Measured properties

compound	density (measured) [g/cm³]
K2Sr(SO4)2 (kalistrontite, X-ray density from cell)	3.32
InBr (Cmcm, orthorhombic)	4.96
Ca2(SiO3)(OH)2 (Cmc21, hillebrandite, calculated from X-ray cell)	2.7
Ca3Fe2(SiO4)3 (Ia-3d, andradite)	3.855